Reported measurements

[experimental] NaAl11O17 (P63/mmc, β-alumina, composition Na2O·(8-11)Al2O3): density = 3.24 g/cm³
[experimental] BaFe3(AsO4)2(OH)5(H2O) (dussertite): density = 4.09 g/cm³